Values from experiment

Q: What formation enthalpy has been measured for NaAl2AlSi3O10(OH)2 (paragonite, 298 K)?
A: -5950 kJ/mol.